LaCo4B (P6/mmm, CeCo4B type, 298 K) was studied experimentally, and its unit cell equals a = 5.185 Å. Sr6Ta2O11 (face-centered cubic) was studied experimentally, and its unit cell equals a = 8.34 Å. As measured, CaFe4O7 (R-3c, hexagonal) is found to have a unit cell of a = 5.992 Å, c = 31.121 Å. La2Hf2O7 (Fd-3m, powder, pyrochlore, calcined at 1300 °C) was studied experimentally, and its unit cell equals a = 10.764 Å. As measured, Ir2P (cubic) is found to have a unit cell of a = 5.54 Å. Hg2Ni2F6O (Fd-3m, pyrochlore) was studied experimentally, and its unit cell equals a = 10.326 Å. TiO2 (P42/mnm, powder, rutile) was studied experimentally, and its unit cell equals a = 4.589 Å, c = 2.956 Å. As measured, KMg0.5(H2P2O7)(H2O) (triclinic) is found to have a unit cell of a = 6.856 Å, b = 7.362 Å, c = 7.62 Å. HfSiO4 (I41/a, scheelite type) was studied experimentally, and its unit cell equals a = 4.719 Å, c = 10.433 Å. BiSe (hexagonal) was studied experimentally, and its unit cell equals a = 4.18 Å, c = 22.8 Å. CuIn3Se5 (film) was studied experimentally, and its unit cell equals a = 5.75 Å, c = 11.52 Å. Cs2Sn4S9 (orthorhombic) was studied experimentally, and its unit cell equals a = 13.401 Å, b = 11.973 Å, c = 12.034 Å. As measured, Ag2S (γ, fcc sulfur sublattice, 873 K) is found to have a unit cell of a = 6.267 Å. AgCrSnS4 (Fd-3m, spinel) was studied experimentally, and its unit cell equals a = 10.44 Å. As measured, Ni3.4Sn4 (powder, 7 nm crystallites in ball-milled composite with carbon-coated Si) is found to have a unit cell of a = 12.357 Å, b = 4.06 Å, c = 5.201 Å. As measured, SnS (orthorhombic) is found to have a unit cell of a = 11.2 Å, b = 3.99 Å, c = 4.34 Å. As measured, Ca(H2O)6Cl2 (P321) is found to have a unit cell of a = 7.86 Å. Na13CaMg2Ti4(Si2O7)2(PO4)4O4F2 (sobolevite) was studied experimentally, and its unit cell equals c = 40.62 Å. As measured, Ba(Nd0.5Pa0.5)O3 (Fm-3m, (NH4)3FeF6 type ordered perovskite) is found to have a unit cell of a = 8.84 Å. As measured, Mg3ClB7O13 (boracite, orthorhombic, form stable below 265 C) is found to have a unit cell of a = 8.54 Å, b = 8.54 Å, c = 12.07 Å. Cu0.5Co1.25Sn1.25S4 was studied experimentally, and its unit cell equals a = 10.21 Å. As measured, Hf (Im-3m, bcc, high-temperature phase, above 1995 C) is found to have a unit cell of a = 3.61 Å. As measured, ErH(PO3)4 is found to have a unit cell of a = 9.574 Å, b = 7.096 Å, c = 13.637 Å. LuSi2 (P6/mmm, AlB2 type, nominal composition, probably Si-deficient, along c) was studied experimentally, and its unit cell equals c = 4.05 Å. As measured, PdSe2Br6 is found to have a unit cell of a = 7.21 Å, b = 9.21 Å, c = 8.43 Å. MoO3 (orthorhombic) was studied experimentally, and its unit cell equals b = 13.8 Å, c = 3.7 Å. As measured, Mn (alpha, electrolytic, degassed to remove hydrogen) is found to have a unit cell of a = 8.894 Å. As measured, Rb3PdF5 (P4/mbm, tetragonal) is found to have a unit cell of a = 7.462 Å, c = 6.457 Å. I8Sn19.3Cu1.7Zn3P19.9 (inverse clathrate type I, 298 K) was studied experimentally, and its unit cell equals a = 10.892 Å. As measured, Zr(Al0.5Co0.5)2 (P63/mmc, C14) is found to have a unit cell of a = 5.125 Å, c = 8.256 Å. As measured, Ti5Re24 (I-43m, χ, αMn type, 83 at.% Re) is found to have a unit cell of a = 9.595 Å. Ag4Hg3In6Te14 (tetragonal) was studied experimentally, and its unit cell equals a = 10.352 Å, c = 29.9 Å.